[experimental] MgSnCl6(H2O)6: density = 2.08 g/cm³
[experimental] Na2Hg3Sn2S8 (tetragonal, calculated from X-ray cell): density = 5.005 g/cm³
[experimental] HgSe (F-43m, cubic): density = 8.26 g/cm³
[experimental] Mg(BH4)2(NH3)6 (orthorhombic): density = 0.84 g/cm³
[experimental] NiO (cubic, 298 K): density = 6.67 g/cm³
[experimental] ZrSi2 (Cmcm): density = 4.83 g/cm³
[experimental] Na2Mn(NH2)4 (P21/c, X-ray density): density = 1.89 g/cm³
[experimental] Pt0.9078Ru0.0922: density = 20.7 g/cm³
[experimental] Fe (polycrystal, 99.8% Fe, heat treated): density = 7.87 g/cm³
[experimental] Pt2HgSe3 (P-3m1, jacutingaite, synthetic): density = 10.9 g/cm³
[experimental] NaBePO4 (beryllonite, specific gravity of mineral): density = 2.81 g/cm³
[experimental] CuSO4(H2O)5 (chalcanthite, 298 K): density = 2.289 g/cm³
[experimental] Sb2Te3: density = 6.57 g/cm³
[experimental] Pb0.97La0.03Zn0.1Nb0.2Zr0.37Ti0.33O3 (ceramic, perovskite, hot-pressed then annealed, over 99% dense): density = 8.04 g/cm³
[experimental] TiC (Fm-3m, NaCl type, 296 K): density = 4.93 g/cm³
[experimental] Ni (99.87% pure, 293 K): density = 8.85 g/cm³
[experimental] BaHI (P4/nmm, PbClF type, 298 K): density = 4.8 g/cm³
[experimental] CsI (cubic, 298 K): density = 4.51 g/cm³
[experimental] ZnGa2Se4 (defect chalcopyrite, structure assignment uncertain): density = 5.21 g/cm³
[experimental] Ca5Al2Sb6 (Pbam, Ca5Ga2As6 type, directly measured density, not X-ray): density = 4.26 g/cm³
[experimental] Gd (β, higher allotrope, not at 20 C): density = 7.8 g/cm³
[experimental] Mn (bcc): density = 7.47 g/cm³
[experimental] Pu (β, body-centered monoclinic, 423 K): density = 17.77 g/cm³
[experimental] Rb3TiF7: density = 3.63 g/cm³